compound, source, ordered moment [μB]
FePd3 (for Fe), measured, 3
"Ba5Co5ClO13 (10H, central octahedral Co3+ site of triplet, approximate, for Co)", measured, 0.38
NiO (for Ni), measured, 2
"Ni2MnGa (tetragonal martensite, extrapolated to 0 K by fit, for Ni)", measured, 0.36
"Mn3O4 (I41/amd, hausmannite, tetrahedral A site, for Mn, 29 K)", measured, 3.8
"NaMnBi (P4/nmm, PbFCl type, extrapolated to 0 K, for Mn)", measured, 4.6
"RbMnF4 (powder, for Mn, 1.5 K)", measured, 3
"FePt3 (Pm-3m, Cu3Au type, atomically ordered, for Fe)", measured, 3.3
"Cr2O3 (R-3c, corundum, for Cr)", measured, 2.8
"CePt3Si (P4mm, tetragonal, assuming moments in basal plane, for Ce)", measured, 0.16
"Na2NiFeF7 (weberite, for Fe)", measured, 5
"Lu2Fe14B (Fe2 site, for Fe, 77 K)", measured, 2.2
"Pr2Fe14B (average over Fe sites, for Fe)", measured, 2.6
"HoAgSn (P63/mmc, CaIn2 type, for Ho)", measured, 8.8
"Fe2(PO4)O (powder, α, iron(III) site, for Fe, along b, 4.2 K)", measured, 4.3
"Mn3ZnC (tetragonal (c/a < 1), Mn(I,II) face sites, spiral phase below 233 K, for Mn)", measured, 2.7